Values from experiment

When Pb (Fm-3m, fcc, from thermal expansion, bulk modulus and heat capacity) is measured, the Grüneisen parameter is 2.6.

When RbI (Fm-3m, NaCl structure, thermodynamic, 298 K) is measured, the Grüneisen parameter is 1.5.

When NiF2 (P42/mnm, rutile, thermodynamic, from Hill average bulk modulus, 300 K) is measured, the Grüneisen parameter is 0.88.

When Pb (293 K) is measured, the Grüneisen parameter is 2.8.

Researchers measured Ta (bcc) and found that its Grüneisen parameter is 1.7.

Researchers measured MgAl2O4 (500 K) and found that its Grüneisen parameter is 1.3.

Researchers measured K and found that its Grüneisen parameter is 1.2.

Researchers measured SrF2 (Fm-3m, fluorite, 300 K) and found that its Grüneisen parameter is 1.6.